Measured properties

| compound | Vickers hardness [kgf/mm²], lab-measured |
|---|---|
| Nb0.95Rh0.05 (300 K) | 211 |
| Pt0.9480Ge0.0520 (polycrystal, solution treated and water quenched) | 265 |
| Al (polycrystal, hot-pressed from powder, unreinforced matrix) | 64 |
| VSi2 (P6222, C40, CrSi2 type) | 1400 |
| Ti(Fe0.75Cr0.15Ni0.1)2 (P63/mmc, MgZn2 type, layer in diffusion bond) | 1080 |
| Mg12Nd (293 K) | 169 |
| Nb (polycrystal, 298 K) | 60 |
| Cr (film, hard bright electroplate) | 1000 |
| Ag2Te (hessite, natural mineral, mean) | 33 |
| VC (Fm-3m, NaCl type, microhardness, 50 g load) | 2800 |
| TiC (HV 1 (1 kgf load)) | 3000 |
| U (298 K) | 190 |
| Os (hcp, annealed) | 400 |
| C (amorphous, film, a-C, dc magnetron sputtered at 50 W) | 2095 |
| ThBe13 (approximate, annealed alloy series) | 900 |
| Fe3C (298 K) | 1340 |
| Cu (298 K) | 50 |
| HfSi2 (ceramic) | 930 |
| TiN (film, ion-plated hard coating) | 2400 |
| Pu3Co (Cmcm, orthorhombic) | 170 |
| Pt (fcc, annealed, approximate) | 40 |
| MoAl0.06Si1.94 (I4/mmm, polycrystal, C11b, 2 at.% Al alloy) | 729 |
| Nb0.928Rh0.072 (77 K) | 395 |
| Sc (P63/mmc, (000-1) face, hcp) | 140 |